[experimental] YBa2Cu3O7 (film, film on MgO-buffered M-plane sapphire): superconducting temperature = 85 K
[experimental] YBa2Cu2.8Ni0.2O7 (ceramic, nominal composition, oxygen content 7-delta): superconducting temperature = 75.3 K
[experimental] TlBa2Ca2Cu3O9 (1223, Meissner onset): superconducting temperature = 110 K
[experimental] Cu42Zr58 (amorphous, film, sputtered amorphous alloy): superconducting temperature = 1.52 K
[experimental] BaTi2(Sb0.5Bi0.5)2O (broad transition, entropy-conservation midpoint): superconducting temperature = 0.88 K
[experimental] PbMo6S8: superconducting temperature = 13.3 K
[experimental] PdH: superconducting temperature = 8.8 K
[experimental] YBa2Cu2.95Ni0.05O6.94 (ceramic, as-synthesized, slow cooled in O2): superconducting temperature = 85 K
[experimental] Tl2Ba2CuO6 (Tl-2201, approximate, typical value): superconducting temperature = 80 K
[experimental] SrBi3: superconducting temperature = 5.5 K
[experimental] Nb (Im-3m, bcc): superconducting temperature = 9.26 K
[experimental] Ba0.86La0.14Fe2As2 (film, resistive onset, epitaxial film, maximum over La content): superconducting temperature = 22.4 K
[experimental] La1.8Ba0.2CuO4 (onset, oxygen content 4-y): superconducting temperature = 37 K
[experimental] Ce0.005La0.995: superconducting temperature = 4.6 K
[experimental] BiNa (P4/mmm, L1_0): superconducting temperature = 2.25 K
[experimental] Zr0.77Rh0.23 (amorphous, melt-quenched): superconducting temperature = 4.1 K
[experimental] IrOsY (Fd-3m, C15): superconducting temperature = 2.6 K
[experimental] Tl1.90Ba2CaCu2O7.63 (tetragonal, as-quenched, prepared in gold foil): superconducting temperature = 77 K
[experimental] Bi2Sr2CaCu2O8: superconducting temperature = 92 K
[experimental] Nd1.85Ce0.15CuO4 (T', approximate, maximum of dome): superconducting temperature = 24 K
[experimental] La1.85Sr0.15Cu0.99Cd0.01O4 (onset, oxygen content 4-y): superconducting temperature = 37 K
[experimental] ErRh4B4 (tetragonal, upper transition, reentrant superconductor): superconducting temperature = 8.7 K
[experimental] Bi2Sr2CaCu2O8 (Bi-2212): superconducting temperature = 92 K
[experimental] Rh0.24Sc0.76: superconducting temperature = 0.88 K